Measured properties

composition & method & melting point [K] \\
\hline
CdCl2 & experiment & 841.15 \\
Pt (fcc) & experiment & 2040 \\
TiO (β, cubic) & experiment & 2023 \\
Sn (freezing point) & experiment & 505.08 \\
AgI & experiment & 825.15 \\
LiInS2 & experiment & 1273 \\
ZnGeP2 & experiment & 1300 \\
As2Se3 & experiment & 627 \\
As2O3 (monoclinic) & experiment & 584 \\
LiCl & experiment & 887.15 \\
Tc (P63/mmc, hcp) & experiment & 2446 \\
SiC & experiment & 3000 \\
SiBr4 & experiment & 279 \\
TbI3 & experiment & 1228 \\
MgAl2O4 (approximate) & experiment & 2408 \\
N2H5Br (solid) & experiment & 357.15 \\
NiSb & experiment & 1423 \\
Nb2N (hexagonal, approximate, nitrogen loss on heating) & experiment & 2589 \\
LiNbO3 & experiment & 1523 \\
Bi (trigonal) & experiment & 544.59 \\
TlI (β) & experiment & 715 \\
CO (solid) & experiment & 68.1 \\
Re (ε) & experiment & 3453 \\
Fe (δ, cubic) & experiment & 1812 \\
LaB6 & experiment & 2988 \\
Au (fcc) & experiment & 1337.6 \\
Gd (bcc) & experiment & 1585 \\
ZrB2 & experiment & 3505 \\
Ag2SeO3 & experiment & 810 \\
Nb2Be17 & experiment & 1922 \\
Er (hP) & experiment & 1795 \\
Fe(NO3)3(H2O)9 (incongruent) & experiment & 316 \\